Values from experiment

Measurements on Re yield a heat capacity of 27 J/(mol K).

Measurements on S (monoclinic, room temperature or 0-100 C mean) yield a heat capacity of 24 J/(mol K).